[experimental] ZrB2 (P6/mmm, AlB2 type): unit cell = a = 3.15 Å, c = 3.53 Å
[experimental] FeTe (P63/mmc, NiAs type, composition may deviate from nominal): unit cell = a = 3.8 Å, c = 5.65 Å
[experimental] LiH: unit cell = a = 4.1 Å
[experimental] RbCuF3 (I4/mcm, tetragonal distorted perovskite): unit cell = a = 6.001 Å, c = 7.894 Å
[experimental] Ce (Fm-3m, α, fcc, low-temperature phase, below -177 C): unit cell = a = 4.85 Å
[experimental] Al2Si4O10(OH)2 (pyrophyllite 2M1, 298 K): unit cell = a = 5.14 Å, b = 8.9 Å, c = 18.55 Å
[experimental] CaMn(HAsO4)2(H2O)2 (fluckite): unit cell = a = 8.459 Å, b = 7.613 Å, c = 6.968 Å
[experimental] LuCo5.4Ga6.6 (I4/mmm, ThMn12 type): unit cell = a = 8.419 Å, c = 5.071 Å